Reported measurements

Task: give the experimental result for Re (hcp).
Answer: superconducting temperature 1.699 K

Task: give the experimental result for ZrRuP (Pnma, C37 (Co2Si type)).
Answer: superconducting temperature 3.46 K